Experimental results

CdTe (F-43m, film, zincblende, direct, laser-annealed multilayer film, optical transmission, 298 K) by measurement -> optical gap 1.47 eV
AgBr (indirect exciton gap, below band gap by exciton binding energy) by measurement -> optical gap 2.68 eV
In2O3 (approximate onset of interband transitions) by measurement -> optical gap 2.8 eV
TiO2 (I41/amd, powder, anatase, undoped, UV-Vis diffuse reflectance) by measurement -> optical gap 3.22 eV
HgIn2Te4 (defect chalcopyrite, optical) by measurement -> optical gap 0.86 eV
InGaZnO4 (film, sputtered, nominal target composition, UV/Vis Tauc plot) by measurement -> optical gap 3.16 eV
ZnFe2O4 (film, spinel, Tauc plot, 298 K) by measurement -> optical gap 1.92 eV
Cu0.66Cr1.33O2 (film, delafossite, Cu-deficient, CVD) by measurement -> optical gap 3.22 eV
SnS2 (P-3m1, film, hexagonal, CdI2 type, direct, sulphurised at 500 °C, optical absorption) by measurement -> optical gap 2.45 eV
CuSe3I (approximate value, spectral reflectance, 298 K) by measurement -> optical gap 2.0 eV
HfO2 (film) by measurement -> optical gap 5.67 eV
LaCoO3 (film, charge gap, tensile-strained epitaxial film on LSAT(110), optical conductivity, 10 K) by measurement -> optical gap 0.7 eV
C (film, ion-beam deposited from 100 eV C2-, 298 K) by measurement -> optical gap 1.44 eV
Cu2O (film, direct, 140 nm thick film, average of three samples, Tauc plot) by measurement -> optical gap 2.03 eV
LaTaON2 (powder, perovskite, diffuse reflectance onset, 298 K) by measurement -> optical gap 2.0 eV
ZnS (film, SILAR-grown with ultrasonic rinsing) by measurement -> optical gap 3.67 eV
CuFeS2 (I-42d, tetragonal, absorption edge) by measurement -> optical gap 0.6 eV
GaN (bulk intrinsic absorption edge) by measurement -> optical gap 3.4 eV
TlGaSe2 (indirect exciton absorption edge, free-carrier absorption, 77 K) by measurement -> optical gap 2.08 eV
Cu3SbSe4 (reported gaps scatter widely, probably from defects, absorption, 300 K) by measurement -> optical gap 0.31 eV
C60 (film, approximate absorption edge, optical absorption) by measurement -> optical gap 1.6 eV
BaTiO3 (amorphous, film, direct allowed, as deposited, 80 nm thick, predominantly amorphous, transmittance Tauc plot) by measurement -> optical gap 3.95 eV
BiOI (powder, powder with mainly (010) facets exposed, UV-vis diffuse reflectance) by measurement -> optical gap 1.92 eV
PbSnS2 by measurement -> optical gap 1.05 eV